Reported measurements

Task: give the experimental result for NaHSO4 (standard atomization enthalpy).
Answer: cohesive energy 651 kcal/mol

Task: give the experimental result for Ru (P63/mmc, hcp, atomization enthalpy at 298 K, 298 K).
Answer: cohesive energy 154 kcal/mol